Laboratory data

MnCr2O4 (conical arrangement of moments) by measurement -> magnetic order ferrimagnetic
EuPd2Ge (Pnma, Fe3C type) by measurement -> magnetic order antiferromagnetic
TmNi2Si2 by measurement -> magnetic order antiferromagnetic
Fe0.65Mn0.35 (γ, random alloy) by measurement -> magnetic order antiferromagnetic
CrBe12 by measurement -> magnetic order ferromagnetic
KNiF3 (cubic perovskite) by measurement -> magnetic order antiferromagnetic
Fe2Cr0.98Mn0.02Al (B2 type, disordered) by measurement -> magnetic order ferromagnetic
URhGa (P-62m, ZrNiAl type) by measurement -> magnetic order ferromagnetic
Ca2RuO4 (Pbca, S-Pbca, A-centered, ambient pressure) by measurement -> magnetic order antiferromagnetic
YCo2.5Cu1.5B by measurement -> magnetic order ferromagnetic
MnO2 (at low temperatures) by measurement -> magnetic order antiferromagnetic
NiO (Fm-3m, NaCl type) by measurement -> magnetic order antiferromagnetic
Mn3Ga (P63/mmc, hexagonal DO19, triangular, weak net moment) by measurement -> magnetic order antiferromagnetic
Eu3In2P4 (canted at low field, saturates at about 1 T) by measurement -> magnetic order antiferromagnetic
MnPt3 by measurement -> magnetic order ferromagnetic
Pr2Fe14B (powder) by measurement -> magnetic order ferromagnetic
DyRh2Ge2 by measurement -> magnetic order antiferromagnetic
Pr0.65Sr0.15Ca0.2MnO3 (polycrystal, bulk, slightly oxygen deficient (O about 2.93)) by measurement -> magnetic order ferromagnetic
CuCrO2 by measurement -> magnetic order antiferromagnetic
Mn3Ga5 (tetragonal) by measurement -> magnetic order ferromagnetic
PrFe4Sb12 (Im-3, filled skutterudite) by measurement -> magnetic order antiferromagnetic
Gd2O2S (hexagonal) by measurement -> magnetic order antiferromagnetic
LaMnO3 (A-type ordering, insulator) by measurement -> magnetic order antiferromagnetic
NiNb2O6 by measurement -> magnetic order antiferromagnetic